Laboratory data

In the laboratory, AgNCO (for C-O) shows a bond length of 1.18 Å. According to lab measurements, YCrO3 (Pnma, orthorhombic, mean of 8 Y-O in first shell, for Y-O) has a bond length of 2.41 Å. According to lab measurements, PuOCl (P4/nmm, PbFCl type, four M-O bonds, for Pu-O) has a bond length of 2.35 Å. According to lab measurements, SnO2 (P42/mnm, rutile, for Sn-O) has a bond length of 2.06 Å. In the laboratory, Li3N (Li(1)-N distance, for Li-N) shows a bond length of 1.938 Å. In the laboratory, ZnF2(Pb5(CrO4)3SiO4)2 (P-1, hemihedrite, Cr(3)-O(9), for Cr-O) shows a bond length of 1.6 Å. According to lab measurements, InP (deduced from lattice constant, for In-P) has a bond length of 2.541 Å. In the laboratory, KN3 (I4/mcm, KHF2 type, tetragonal, for K-N) shows a bond length of 2.96 Å. According to lab measurements, Na2Ni(HPO3)2 (average over NiO6 octahedra, for Ni-O) has a bond length of 2.078 Å. In the laboratory, Be(PO3)2 (P21/c, II, mean over 4-coordinate Be site, for Be-O) shows a bond length of 1.59 Å. In the laboratory, Sr2Fe0.95V0.05MoO6 (I4/m, powder, double perovskite, Mo-O(2), 4 bonds per octahedron, for Mo-O, 300 K) shows a bond length of 1.962 Å. According to lab measurements, La (shorter of two near-neighbour distances, for La-La) has a bond length of 3.74 Å. In the laboratory, KAlSi3O8 (microcline, mean of 8 K-O, for K-O) shows a bond length of 2.92 Å. According to lab measurements, Li (Fm-3m, γ, fcc, for Li-Li) has a bond length of 3.1 Å. According to lab measurements, Tl2Mn2O7 (pyrochlore, for Mn-O) has a bond length of 1.9 Å. In the laboratory, CuS (P63/mmc, covellite, S(2)-S(2), parallel to c, for S-S) shows a bond length of 2.07 Å. According to lab measurements, SrF2 (Fm-3m, fluorite, for Sr-F) has a bond length of 2.51 Å. In the laboratory, TiO2 (P42/mnm, rutile, metal-metal distance along octahedral chain, for Ti-Ti) shows a bond length of 2.96 Å. In the laboratory, Ca5(PO4)3Cl (P63/m, chlorapatite, mean over PO4 tetrahedron, for P-O) shows a bond length of 1.534 Å. In the laboratory, CuPbAsS3 (seligmannite, longest of 4 bonds, for Cu-S) shows a bond length of 2.38 Å. According to lab measurements, Li2UO4 (α, shortest bond, in uranyl group, for U-O) has a bond length of 1.89 Å. According to lab measurements, FeSb2 (shortest Sb-Sb, along ladder tread, for Sb-Sb) has a bond length of 2.89 Å. According to lab measurements, CdCO3 (otavite, for C-O) has a bond length of 1.29 Å. In the laboratory, UOs2 (Fd-3m, MgCu2 type (C15), for Os-Os, 297 K) shows a bond length of 2.6562 Å.